Laboratory data

- W (4f5/2, for W): core-level binding energy (experimental) 34 eV
- Li2SiO3 (O 1s, bridging oxygen, crystalline, C 1s at 284.8 eV, for O): core-level binding energy (experimental) 532.4 eV